composition & method & cohesive energy [kcal/mol] \\
\hline
Sr (heat of sublimation) & experiment & 39.7 \\
Co (heat of atomization at 298 K, 298 K) & experiment & 101.6 \\
Yb (heat of vaporization at 298 K, 298 K) & experiment & 36.5 \\
Mo (heat of atomization) & experiment & 158.7 \\
Rb (enthalpy of atomization at 298 K, 298 K) & experiment & 19.6 \\
In (heat of formation of gaseous atoms) & experiment & 58.2 \\
ZnTe & experiment & 106.3 \\
SiO2 (atomization enthalpy of polymeric solid) & experiment & 445.8 \\